Reported measurements

## Tb (one of several solid forms)
Measured results
density: 8.3 g/cm³

## Nb
Measured results
density: 8.7 g/cm³